Laboratory data

CaPd2P2 (I4/mmm, powder, ThCr2Si2 type) by measurement -> unit cell c = 9.656 Å
Pt11Zr9 (I4/m) by measurement -> unit cell a = 10.297 Å, c = 6.888 Å